Laboratory data

When GaAs (at 37100 nm, approximate, at extinction peak) is measured, the refractive index is 6.6.
When Ca(NO3)2(H2O)4 (at 589 nm, least principal value) is measured, the refractive index is 1.465.
When K3Cu(CN)4 (at 589 nm, 298 K) is measured, the refractive index is 1.5215.
When Ca3(PO4)2 (at 589 nm, greatest principal value) is measured, the refractive index is 1.591.
Researchers measured ZnAs2O4 (P21/c, at 589 nm, leiteite, middle principal value) and found that its refractive index is 1.88.
Researchers measured Ba0.25Sr0.75Nb2O6 (at 632.8 nm, tetragonal tungsten bronze, along c) and found that its refractive index is 2.3.
Researchers measured CdS (at 1400 nm, in the basal plane, 298 K) and found that its refractive index is 2.304.
Researchers measured Ca5(SiO4)2CO3 (P21/c, at 589 nm, spurrite, greatest principal value) and found that its refractive index is 1.679.
Researchers measured KF (at 300 nm, cubic, 298 K) and found that its refractive index is 1.38.
Researchers measured K2Pb4Si8O21 (at 589 nm, least principal value) and found that its refractive index is 1.69.
When ZnS (powder, pigment, visible) is measured, the refractive index is 2.37.
When CaAl2Si2O8 (at 589 nm, anorthite, high-temperature, least principal value) is measured, the refractive index is 1.575.
When LiTaO3 (trigonal (3m), in the basal plane) is measured, the refractive index is 2.176.
Researchers measured Ni (at 1000 nm, bulk sample) and found that its refractive index is 2.63.
Researchers measured ZnS (polycrystal, approximate, infrared range) and found that its refractive index is 2.25.
Researchers measured KHSO4 (at 589 nm, least principal value) and found that its refractive index is 1.438.
Researchers measured CaF2 (approximate, infrared) and found that its refractive index is 1.42.
When GaNH4(SO4)2(H2O)12 (at 589.6 nm, cubic) is measured, the refractive index is 1.468.
When GaAs (at 546.1 nm) is measured, the refractive index is 4.05.
When Sb (at 650 nm, along c) is measured, the refractive index is 2.7296.
When BPO4 (at 589 nm, quartz type, in the basal plane) is measured, the refractive index is 1.636.
Researchers measured CaAl2Si2O8 (at 589 nm, anorthite, synthetic, greatest principal value) and found that its refractive index is 1.5883.
Researchers measured CsBr (at 589 nm) and found that its refractive index is 1.6987.
Researchers measured CuFe2(OH)2(PO4)2(H2O)4 (at 589 nm, greatest principal value) and found that its refractive index is 1.762.
When K2Mg(SO4)2(H2O)6 (at 656 nm, least principal value) is measured, the refractive index is 1.4582.
When CuCN (at 589 nm, middle principal value) is measured, the refractive index is 1.8.
When SiO2 (at 193 nm, quartz, in the basal plane, 291 K) is measured, the refractive index is 1.6599.
Researchers measured Na2Ca8Al6O18 (at 589 nm, orthorhombic, least principal value) and found that its refractive index is 1.702.
When KIO3 (at 500 nm, triclinic, least principal value) is measured, the refractive index is 1.7.
Researchers measured Ru (at 633 nm, in the basal plane) and found that its refractive index is 4.79.
When Nb0.67Ti0.33 (at 1000 nm, annealed 7 h at 1200 C) is measured, the refractive index is 2.06.
When CaNd2(UO2)(CO3)4(OH)2(H2O)6 (at 589 nm, shabaite-(Nd), least principal value) is measured, the refractive index is 1.534.